- Si3N4 (nominal average): linear thermal expansion coefficient (lab-measured) 3.2 10⁻⁶/K
- Ag (273 to 1173 K): linear thermal expansion coefficient (lab-measured) 22 10⁻⁶/K
- Th0.8Eu0.2O1.9 (293 to 1473 K): linear thermal expansion coefficient (lab-measured) 9.3 10⁻⁶/K
- Te (273 to 373 K): linear thermal expansion coefficient (lab-measured) 17 10⁻⁶/K
- Pd (linear term at 0 C of quadratic fit to measured length, 273 K): linear thermal expansion coefficient (lab-measured) 12 10⁻⁶/K
- Dy (P63/mmc, hcp, 298 to 773 K): linear thermal expansion coefficient (lab-measured) 10 10⁻⁶/K
- BaGa4Se7 (monoclinic, along b): linear thermal expansion coefficient (lab-measured) 11 10⁻⁶/K
- Mo2B5 (1300 to 2300 K): linear thermal expansion coefficient (lab-measured) 9.9 10⁻⁶/K